formula & method & bond length [Å] \\
\hline
Fe40Ni40P20 (amorphous, for Fe-Fe, 298 K) & experiment & 2.6 \\
K2S2 (hP12, one of two inequivalent S-S dimers, for S-S) & experiment & 2.1 \\
Pu2Si3 (P6/mmm, pseudo-AlB2 type, silicon vacancies on AlB2-type lattice, for Si-Si) & experiment & 2.2 \\
FeCr2S4 (Fd-3m, powder, daubreelite, octahedral site, for Cr-S) & experiment & 2.4 \\
CoPS3 (one of three inequivalent bond pairs in MS6 octahedron, for Co-S) & experiment & 2.5 \\
CoAs (Pnma, MnP type, for Co-As) & experiment & 2.4 \\
EuTe (Fm-3m, NaCl type, for Eu-Te) & experiment & 3.3 \\
Bi2Se3 (R-3m, tetradymite, shorter of two Bi-Se distances, for Bi-Se) & experiment & 2.9 \\
H2O2 (solid, not corrected for thermal motion, for O-H) & experiment & 0.99 \\
Ce (P63/mmc, β, 4H, for Ce-Ce, 298 K) & experiment & 3.6 \\
Fe3C (cementite, prismatic coordination, for Fe-Fe) & experiment & 2.6 \\
Ho7NiI12 (R-3, shorter of two cluster distances, for Ho-Ho) & experiment & 3.7 \\